Values from experiment

formula	thermal conductivity (measured) [W/(m K)]
Ca (200 K)	220
As2S3 (amorphous, 373 K)	0.27
Fe	83.68
Cu0.58Ni0.42 (constantan, 60% Cu 40% Ni taken as weight percent)	22.7
Al2O3 (R-3c, corundum, along a)	32.32
TiC (298 K)	33
Nb (superconducting state; typical value, depends on purity and specimen size, 0.4 K)	0.5
Lu3Al5O12 (garnet, undoped)	7.8
TbB6 (ceramic, total, hot-pressed, 298 K)	20.1
AgGaSe2 (I-42d, chalcopyrite)	1
Ba8Ga16Ge30 (Pm-3n, Type I clathrate, Czochralski-grown ingot, n-type, 900 K)	1.25
Os (smoothed fit to data, 298 K)	87.589
As2Se3 (298 K)	1.4
Al2O3 (sapphire, 300 K)	28
SiC (ceramic, pressureless sintered)	126
C (graphite, pyrolytic graphite, parallel to layers, in the basal plane, 600 K)	892